Laboratory data

Co0.81Fe0.15Ti0.04 (for Co) by measurement -> diffusion prefactor D0 0.008 cm²/s
KCl (Ce3+ diffusant, surface source, concentration independent, for Ce, 773 to 973 K) by measurement -> diffusion prefactor D0 0.0011 cm²/s
Zn (for Ga, along c, 513 to 676 K) by measurement -> diffusion prefactor D0 0.016 cm²/s
Si (low dopant concentration, for He, 1223 to 1473 K) by measurement -> diffusion prefactor D0 0.1 cm²/s